Table 7. Band gap of some solids
Material	Eg (eV)
Ag6Ge10P12	0.76
Pb2Ge(SeO3)4	4.1
K10Zn4Ge4S17	3.34
K4GeSe4	2.46